Er6Cu8Ge8 (Gd6Cu8Ge8 type) was studied experimentally, and its unit cell equals a = 13.79 Å, b = 6.617 Å, c = 4.153 Å. As measured, Pr0.67Sr0.33Mn0.9Fe0.1O3 (ceramic, orthorhombic perovskite, 298 K) is found to have a unit cell of a = 5.454 Å, b = 7.709 Å, c = 5.48 Å. As measured, VB is found to have a unit cell of a = 3.058 Å, b = 8.026 Å, c = 2.97 Å. ZrO2 (tetragonal) was studied experimentally, and its unit cell equals a = 5.085 Å, c = 5.166 Å. HgO (orthorhombic) was studied experimentally, and its unit cell equals b = 3.52 Å, c = 5.515 Å. As measured, NH4H2PO4 (tetragonal, point group -42m, 293 K) is found to have a unit cell of a = 7.499 Å, c = 7.549 Å. As measured, P4S10 (triclinic, cell setting with alpha 92.4, beta 101.2, gamma 110.5 deg) is found to have a unit cell of a = 9.07 Å, b = 9.18 Å, c = 9.19 Å. RbClO4 (orthorhombic) was studied experimentally, and its unit cell equals a = 7.49 Å, b = 9.269 Å, c = 5.814 Å. As measured, NdB6 (Pm-3m, CaB6 type) is found to have a unit cell of a = 4.128 Å. Yb2S3 (R-3c, ε, Al2O3 structure) was studied experimentally, and its unit cell equals a = 6.772 Å, c = 18.28 Å. As measured, La (P63/mmc, hcp, 298 K) is found to have a unit cell of a = 3.762 Å. As measured, YSi (Bf) is found to have a unit cell of a = 4.25 Å, b = 10.5 Å, c = 3.82 Å. As measured, HgI2 (P42/nmc, red tetragonal) is found to have a unit cell of a = 4.369 Å, c = 12.449 Å. As measured, Cu2Se (Fm-3m, berzelianite, C1) is found to have a unit cell of a = 5.759 Å. As measured, CsLa(SO4)2(H2O)4 (monoclinic, P21/b setting, unique axis c) is found to have a unit cell of a = 6.734 Å, b = 8.875 Å, c = 19.16 Å. GdRu2Ge2 (I4/mmm, CeAl2Ga2 type) was studied experimentally, and its unit cell equals a = 4.231 Å, c = 9.895 Å. As measured, Ni3S2 (R32, heazlewoodite) is found to have a unit cell of a = 5.74 Å, c = 7.139 Å. ZnMoO4(H2O)2 was studied experimentally, and its unit cell equals a = 8.546 Å, b = 10.263 Å, c = 5.887 Å. As measured, Li2Si (mC12) is found to have a unit cell of a = 7.7 Å, b = 4.41 Å, c = 6.56 Å. K2CsSc(PO4)2 (P-3m1, glaserite type) was studied experimentally, and its unit cell equals a = 5.484 Å, c = 7.916 Å. As measured, Al(NO3)3(H2O)9 (monoclinic) is found to have a unit cell of c = 10.903 Å. As measured, Cs0.4Mn0.4Ga1.6F6 (hexagonal tungsten bronze) is found to have a unit cell of a = 7.384 Å, c = 7.549 Å. As measured, SrFe2As2 (I4/mmm, tetragonal, 300 K) is found to have a unit cell of a = 3.92 Å, c = 12.4 Å. Mn1.5Ga (P4/mmm, film, L1_0, on GaAs (001)) was studied experimentally, and its unit cell equals a = 3.945 Å, c = 3.515 Å. NH4Sc(SO4)2 (P321, powder, trigonal, anhydrous alum type) was studied experimentally, and its unit cell equals c = 8.275 Å. AlSc (Pm-3m, CsCl type, 298 K) was studied experimentally, and its unit cell equals a = 3.45 Å. As measured, Na2LiCuF6 (cryolite type) is found to have a unit cell of a = 5.314 Å, b = 5.424 Å, c = 7.528 Å. Ca10(PO4)6CO3 (monoclinic A-type carbonate apatite, b about 2a, gamma 120.36 deg; typically 90-95% of theoretical CO2) was studied experimentally, and its unit cell equals a = 9.557 Å. As measured, Pb5S2I6 (monoclinic) is found to have a unit cell of a = 14.338 Å. As measured, Ni0.8Fe0.2 (Fm-3m, film, fcc, 298 K) is found to have a unit cell of a = 3.573 Å. As measured, Na2Cr2O7(H2O)2 (monoclinic) is found to have a unit cell of a = 12.74 Å, b = 10.778 Å, c = 6.132 Å. As measured, Pb2Bi2S5 (cosalite, mineral with some Cu and Ag substitution) is found to have a unit cell of a = 19.13 Å, b = 23.87 Å, c = 4.06 Å.